Reported measurements

compound, source, band gap [eV]
"AlN (hexagonal, 300 K)", lab-measured, 6.2